Reported measurements

formula	defect level below the conduction band (measured) [eV]
ZnO (donor, for Zn interstitial)	0.02
Si (level E146, slow-diffusing, for Hf)	0.27
Si (donor, for Au)	0.76
CuInS2 (I-42d, roquesite, donor, for Cd)	0.02
Ge (double acceptor, doubly charged A2-, for Fe)	0.27
Si (for cobalt-hydrogen complex CoHx)	0.4
KCl (thermal ionization energy of the metastable shallow state, not the F center ground state, for F center with shallowly trapped extra electron (bound polaron))	0.33
Si (double acceptor, (--/-), for divacancy)	0.24
GaP (donor, for Si)	0.082
Si (acceptor, 0/-, substitutional, for Mn)	0.43
Si (donor, for Cr)	0.22
GaN (P63mc, wurtzite, donor, minimum ionisation energy, for Si)	0.02
C (Fd-3m, diamond, donor, approximate, (111) surfaces, for P)	0.6
GaAs (deep acceptor, for Cr)	0.56
Si (electron-irradiated, oxygen-containing silicon, for A-center (oxygen-vacancy complex))	0.17
Ge (donor, for Sb, 50 to 200 K)	0.0097
Si (charge transition disputed, for vacancy-arsenic pair)	0.46
Ga2O3 (C2/m, β, E2 trap, Fe3+ on Ga site, Czochralski-grown, for Fe)	0.74
GaAs (film, thermal activation energy, one of three states of the center, for N-related metastable center)	0.33
Si (electron-irradiated, for divacancy)	0.36
Si (double donor, singly ionized state, isolated substitutional, for Se)	0.59
Si (Fd-3m, diamond, acceptor, for Au)	0.55
Si (acceptor, plastically deformed crystal, attributed to edge-component dislocation cores, for dislocation)	0.43
InSb (acceptor, electron-irradiated, tentative defect assignment, for In vacancy-interstitial pair)	0.03
Si (substitutional, deep level, for Co)	0.22
SiC (film, 4H, acceptor, n-type epilayer, electron irradiated and annealed, for C vacancy (Z1/Z2 centre))	0.68
Ge (donor, interstitial, for Li)	0.0093
Si (acceptor, -/0, interstitial, ionization enthalpy, for Mn)	0.13
FeF3 (film, donor, for F vacancy)	1.1
Si (0/+ transition, for boron interstitial)	0.12
SnO2 (P42/mnm, rutile, donor, donor density 9.4e16 cm-3, for Sb)	0.0275
GaAs (F-43m, zincblende, donor, for Te)	0.0058